Values from experiment

CoTe (P63/mmc, NiAs type, for Co-Co) | experimental | bond length 2.68 Å
NaNO3 (R-3c, soda niter, six equal cation-anion distances, for Na-O) | experimental | bond length 2.417 Å
U3Co7B2 (P63/mmc, Dy3Ni7B2 type, for Co-B) | experimental | bond length 2.05 Å
Hg4Cl2O2 (monoclinic, Hg(3) site, for Hg-Cl) | experimental | bond length 2.57 Å
K2PtCl4 (tetragonal, for Pt-Cl) | experimental | bond length 2.33 Å
Bi2S3 (Pnma, antimonite type, for Bi-S) | experimental | bond length 2.6 Å
LiAg2(NO2)3 (C2/c, shortest, ordered nitrite, for N-O) | experimental | bond length 1.236 Å
Na2TiGeO5 (P4/nmm, shortest, apical oxygen, for Ti-O) | experimental | bond length 1.72 Å
EuCl2 (Pnma, PbCl2 type, shortest of nine Eu-Cl distances, for Eu-Cl) | experimental | bond length 2.916 Å
Se (amorphous, for Se-Se) | experimental | bond length 2.33 Å
AuCl3 (monoclinic, bridging Cl, for Au-Cl) | experimental | bond length 2.33 Å
Ag2PbO2 (C2/c, shorter of two distances, for Pb-O) | experimental | bond length 2.28 Å
Ti2AlN (211 MAX phase, for Ti-Al) | experimental | bond length 2.823 Å
CaWO4 (scheelite, tetrahedral W site, for W-O) | experimental | bond length 1.785 Å
SnF2 (monoclinic, mean over 3-coordinate Sn(II), for Sn-F) | experimental | bond length 2.11 Å
NaBr (for Na-Br) | experimental | bond length 2.986 Å
HgI2 (for Hg-I) | experimental | bond length 2.78 Å
Fe90Zr10 (amorphous, as-quenched, longer of two fitted subshells, for Zr-Zr, 298 K) | experimental | bond length 3.29 Å
Ag2F (shorter of two Ag-Ag distances, for Ag-Ag) | experimental | bond length 2.814 Å
MgCaSiO4 (Pnma, olivine, mean Si-O distance, for Si-O, 297 K) | experimental | bond length 1.641 Å
Eu0.013Si5.85Al0.137O0.163N7.837 (P63/m, powder, β-SiAlON (β-Si3N4 type), shortest distance, mixed (Si/Al)-(N/O) sites, for Si-N) | experimental | bond length 1.734 Å
CoAs3 (Im-3, skutterudite, for As-As) | experimental | bond length 2.45 Å
LiGaGe (P63mc, for Ga-Ge) | experimental | bond length 2.54 Å
Ca2Fe2O5 (Pnma, shortest, for Ca-O) | experimental | bond length 2.33 Å